Values from experiment

By experiment, one obtains for Na2SO3 (P-3, G3_2) a unit cell of a = 5.44 Å, c = 6.13 Å.